Task: give the experimental result for BaSeO3 (derived from Gibbs energy and enthalpy, 298.15 K).
Answer: standard entropy 146 J/(mol K)

Q: What standard entropy has been measured for SnO2 (cassiterite, 298 K)?
A: 49 J/(mol K).

Q: What standard entropy has been measured for Sb (rhombohedral, 298 K)?
A: 46 J/(mol K).

Q: What standard entropy has been measured for Pd (Fm-3m, fcc, 298 K)?
A: 38 J/(mol K).

Task: give the experimental result for B2S3 (298 K).
Answer: standard entropy 100 J/(mol K)

Task: give the experimental result for Na2O2 (298 K).
Answer: standard entropy 95 J/(mol K)

Q: What standard entropy has been measured for Cr2O3?
A: 81 J/(mol K).

Task: give the experimental result for NaCl (298 K).
Answer: standard entropy 72 J/(mol K)

Q: What standard entropy has been measured for Ca3(PO4)2 (β, 298 K)?
A: 236 J/(mol K).

Task: give the experimental result for NaTe (298 K).
Answer: standard entropy 84 J/(mol K)

Q: What standard entropy has been measured for Ca2Nb2O7 (298.15 K)?
A: 212 J/(mol K).

Task: give the experimental result for Er (P63/mmc, hcp, 298 K).
Answer: standard entropy 73 J/(mol K)

Q: What standard entropy has been measured for Ba (298 K)?
A: 62 J/(mol K).

Q: What standard entropy has been measured for P (white, 298 K)?
A: 41 J/(mol K).

Task: give the experimental result for V5Si3 (298 K).
Answer: standard entropy 209 J/(mol K)

Q: What standard entropy has been measured for MgWO4 (298 K)?
A: 101 J/(mol K).

Q: What standard entropy has been measured for ZnO (P63mc, zincite, 298 K)?
A: 44 J/(mol K).

Q: What standard entropy has been measured for FeSO4(H2O)7 (melanterite, 298 K)?
A: 409 J/(mol K).

Task: give the experimental result for Ca4Al2(CO3)(OH)12(H2O)5 (AFm, 298 K).
Answer: standard entropy 657 J/(mol K)

Task: give the experimental result for CrN (298 K).
Answer: standard entropy 38 J/(mol K)

Task: give the experimental result for CaBr2 (298 K).
Answer: standard entropy 134 J/(mol K)

Task: give the experimental result for Ni(IO3)2 (298 K).
Answer: standard entropy 213 J/(mol K)

Task: give the experimental result for WO2.72 (298 K).
Answer: standard entropy 69 J/(mol K)

Task: give the experimental result for Hg2WO4 (298 K).
Answer: standard entropy 222 J/(mol K)